composition, source, refractive index
"Ca10(SiO4)3(SO4)3(OH)2 (P21/m, at 589 nm, hydroxylellestadite, natural mineral, slightly off ideal composition, in the basal plane)", measured, 1.654
"PbCuSO4(OH)2 (P21/m, at 589 nm, linarite, greatest principal value)", measured, 1.859
Ge (at about 1-5 um), measured, 4
"Fe7Si8O22(OH)2 (C2/m, at 589 nm, grunerite, middle principal value)", measured, 1.711
"ZnF2 (at 589 nm, middle principal value)", measured, 1.495
"Ba2SiO4 (Pnma, at 589 nm, least principal value)", measured, 1.81
"InAs (at 413 nm, cubic)", measured, 3.331
"HgS (at 3390 nm, trigonal, class 32, along c)", measured, 2.9
GaAs (near infrared), measured, 3.37
NaF (at 185 nm), measured, 1.393
"CaNi(CN)4(H2O)5 (at 546 nm, orthorhombic, least principal value)", measured, 1.5515
Fe2Al5 (at 505 nm), measured, 1.96
"Sb2O3 (Fd-3m, at 589 nm, senarmontite)", measured, 2.09
"SiO2 (amorphous, film, at 1600 nm)", measured, 1.44
"SrSiO3 (at 589 nm, monoclinic, greatest principal value)", measured, 1.637
NH4Al(SO4)2(H2O)12 (at 589 nm), measured, 1.4569
"CO2 (at 589 nm, cubic, solid CO2)", measured, 1.4
"Ag3AsS3 (at 1060 nm, in the basal plane, 293 K)", measured, 2.82
"BaF2 (at 577 nm, 293 K)", measured, 1.4748
"(NH4)2(UO2)2(AsO4)2(H2O)8 (at 589 nm, along c)", measured, 1.601
"ZnTe (F-43m, at 2060 nm, zincblende)", measured, 2.71
"Cr (film, at 1500 nm, indicative, varies with preparation)", measured, 4.259
GaP (near the band gap wavelength), measured, 3.45
"La2O3 (film, at 550 nm, substrate at about 300 C)", measured, 1.95
"SiO2 (point group 32, in the basal plane)", measured, 1.546
"Ca5H2(AsO4)4(H2O)9 (at 589 nm, guerinite, middle principal value)", measured, 1.582
"TlAl(SO4)2(H2O)12 (at 656 nm, alum, 283 to 296 K)", measured, 1.4944
"GaSe (at 1060 nm, in the basal plane)", measured, 2.8768
"NaNH4SeO4(H2O)2 (at 632.8 nm, phase I, orthorhombic, along a, 296 K)", measured, 1.4902
"NH4NO3 (Pmmn, at 668 nm, orthorhombic, stable -18 to 32 C, greatest principal value)", measured, 1.6296
"Mn4Al2(OH)12CO3(H2O)3 (at 589 nm, greatest principal value)", measured, 1.587
"LiIO3 (at 589.6 nm, along c, 288 to 291 K)", measured, 1.74